When Tb2O3 (apparent, from Richardson plot) is measured, the work function is 2.1 eV.

Researchers measured Ag ((110) face) and found that its work function is 4.1 eV.

Researchers measured K (Im-3m, film, (100) face, bcc, deposited on W(100), face not verified) and found that its work function is 2.12 eV.

Researchers measured Cs (Im-3m, A2 (bcc)) and found that its work function is 1.94 eV.

When Cs is measured, the work function is 1.94 eV.

Researchers measured Au and found that its work function is 4.9 eV.

Researchers measured Zn and found that its work function is 4.307 eV.

Researchers measured Ir ((111) face, fcc) and found that its work function is 5.79 eV.

When Ag is measured, the work function is 4.76 eV.

Researchers measured Si (p-type) and found that its work function is 4.85 eV.

When Fe (α) is measured, the work function is 4.7 eV.

Researchers measured Ir ((100) face, 1x1 surface) and found that its work function is 5.97 eV.

Researchers measured CeC2 and found that its work function is 2.49 eV.

When Cu2O is measured, the work function is 4.9 eV.

When Ti (film, deposited at 77 K, annealed at 383 K) is measured, the work function is 3.87 eV.

Researchers measured Ag ((110) face) and found that its work function is 4.52 eV.

Researchers measured Ni and found that its work function is 4.87 eV.

Researchers measured Re (W0 in W = W0 + alpha T, extrapolated to 0 K) and found that its work function is 5.1 eV.

Researchers measured VC (298 K) and found that its work function is 3.85 eV.

Researchers measured W (clean surface) and found that its work function is 4.5 eV.

When Sm2O3 (apparent, from Richardson plot, pulsed emission) is measured, the work function is 3.32 eV.

Researchers measured Ag (relatively uncertain) and found that its work function is 4.26 eV.

Researchers measured TiN (film, metal gate) and found that its work function is 4.7 eV.

When Se (grey) is measured, the work function is 5.9 eV.

Researchers measured Ni and found that its work function is 4.91 eV.

When Cr (typical literature value) is measured, the work function is 4.5 eV.

When Re ((0001) face) is measured, the work function is 5.5 eV.

When W is measured, the work function is 4.59 eV.

Researchers measured Ge (thermal work function) and found that its work function is 4.56 eV.

When C (vitreous carbon, spacecraft surface material) is measured, the work function is 4.8 eV.

Researchers measured Re and found that its work function is 4.92 eV.

Researchers measured Mg (clean surface in vacuum) and found that its work function is 3.64 eV.